Values from experiment

Researchers measured CaMoO4 (I41/a, powder, scheelite, along c, 623 K) and found that its linear thermal expansion coefficient is 21.2 10⁻⁶/K.
Researchers measured CdS (wurtzite, along c, 298 K) and found that its linear thermal expansion coefficient is 2.5 10⁻⁶/K.
When Be2C (ceramic, 2-12 wt% impurities or additions, over 90% dense, 298 to 872 K) is measured, the linear thermal expansion coefficient is 10.1 10⁻⁶/K.
When Mg(OH)2 (brucite, along a, 300 to 650 K) is measured, the linear thermal expansion coefficient is 11 10⁻⁶/K.
When Pd (288 to 298 K) is measured, the linear thermal expansion coefficient is 11.67 10⁻⁶/K.
Researchers measured BaZrO3 (298 to 1273 K) and found that its linear thermal expansion coefficient is 8.5 10⁻⁶/K.
When V (293 to 373 K) is measured, the linear thermal expansion coefficient is 7.9 10⁻⁶/K.
Researchers measured SiC (F-43m, 3C, 1400 K) and found that its linear thermal expansion coefficient is 5.45 10⁻⁶/K.